By experiment, one obtains for B4C (approximate) a linear thermal expansion coefficient of 4.5 10⁻⁶/K.

Measurements on TaC (Fm-3m, NaCl type) yield a linear thermal expansion coefficient of 6.6 10⁻⁶/K.

Measurements on GaAs (F-43m, zincblende) yield a linear thermal expansion coefficient of 5.7 10⁻⁶/K.

Measurements on KMn0.9Co0.1F3 (cubic, from smoothed lattice parameters, 197.1 K) yield a linear thermal expansion coefficient of 16 10⁻⁶/K.